Values from experiment

- V (bcc): bulk modulus (measured) 156 GPa
- Cu: bulk modulus (measured) 133.5 GPa
- Fe0.905Co0.095 (isothermal, pressure derivative assumed 4): bulk modulus (measured) 171 GPa
- Si (Fd-3m, diamond, derived from single-crystal elastic constants, 298 K): bulk modulus (measured) 97.9 GPa
- GaSb (F-43m, zincblende): bulk modulus (measured) 57.8 GPa
- Ge: bulk modulus (measured) 78 GPa
- CsCl (Pm-3m, CsCl type, adiabatic, 286 K): bulk modulus (measured) 18.22 GPa
- Ni3Al (γ'): bulk modulus (measured) 174.3 GPa
- Ba (Im-3m, bcc): bulk modulus (measured) 9.3 GPa
- SrSe (Fm-3m, rock-salt (B1)): bulk modulus (measured) 45 GPa
- ZnSe (F-43m, zincblende): bulk modulus (measured) 62 GPa
- NaCl (zero-temperature value, 0 K): bulk modulus (measured) 26.6 GPa